In2O3 (film, cubic, Mo-doped, 3 at.% Mo/In in solution, minor MoO3 phase present) | experimental | unit cell a = 10.125 Å
Cs2SiF6 (Fm-3m, K2PtCl6 type (J1_1)) | experimental | unit cell a = 8.89 Å